[lab-measured] N2O5 (hexagonal, 298 K): standard entropy = 178 J/(mol K)
[lab-measured] CsO2 (tetragonal, 298 K): standard entropy = 142.3 J/(mol K)